Reported measurements

[lab-measured] Si (298 K): elastic constant C11 = 168 GPa
[lab-measured] Na (299 K): elastic constant C11 = 7.4 GPa
[lab-measured] MgO (Fm-3m, periclase): elastic constant C11 = 296 GPa
[lab-measured] CaCO3 (aragonite, 298 K): elastic constant C11 = 160 GPa
[lab-measured] TiO2 (P42/mnm, rutile): elastic constant C11 = 270 GPa
[lab-measured] Rb (cubic, 170 K): elastic constant C11 = 3 GPa
[lab-measured] Be (hexagonal): elastic constant C11 = 281 GPa
[lab-measured] Ni (Fm-3m, fcc): elastic constant C11 = 244 GPa
[lab-measured] Ta (bcc): elastic constant C11 = 264 GPa
[lab-measured] V0.825Cr0.175 (Im-3m, bcc, 300 K): elastic constant C11 = 255 GPa
[lab-measured] MgSiO3 (orthorhombic perovskite): elastic constant C11 = 520 GPa
[lab-measured] Fe (293 K): elastic constant C11 = 233 GPa
[lab-measured] Cd (300 K): elastic constant C11 = 115 GPa
[lab-measured] Cu (cubic, adiabatic, 298 K): elastic constant C11 = 168 GPa
[lab-measured] RbMnF3 (300 K): elastic constant C11 = 117 GPa
[lab-measured] BaF2 (300 K): elastic constant C11 = 89 GPa
[lab-measured] Mo3Si (fitted to indentation moduli, uncertainty 35 GPa): elastic constant C11 = 505 GPa
[lab-measured] Nb (553 K): elastic constant C11 = 231 GPa
[lab-measured] KBr (Fm-3m, rock-salt, 293 K): elastic constant C11 = 35 GPa
[lab-measured] (ZrO2)0.8792(Y2O3)0.1208 (cubic, 293 K): elastic constant C11 = 405 GPa
[lab-measured] BaTiO3 (tetragonal, 296 K): elastic constant C11 = 222 GPa
[lab-measured] Fe (Im-3m, α, bcc, 300 K): elastic constant C11 = 230 GPa
[lab-measured] V8C7: elastic constant C11 = 527 GPa
[lab-measured] AlSb (adiabatic, 298 K): elastic constant C11 = 89 GPa
[lab-measured] MgAl2O4 (Fd-3m, spinel, adiabatic, 298 K): elastic constant C11 = 282 GPa
[lab-measured] NH4LiSO4 (II, 305.15 K): elastic constant C11 = 42 GPa
[lab-measured] Cr (Im-3m, bcc, 300 K): elastic constant C11 = 348 GPa
[lab-measured] CoO (below Neel temperature, 110 K): elastic constant C11 = 307 GPa
[lab-measured] Fe2SiO4 (fayalite, 360 K): elastic constant C11 = 267 GPa
[lab-measured] Th (200 K): elastic constant C11 = 77 GPa
[lab-measured] ThO2 (298 K): elastic constant C11 = 367 GPa
[lab-measured] Nd3Ga5O12 (Ia-3d, garnet): elastic constant C11 = 278 GPa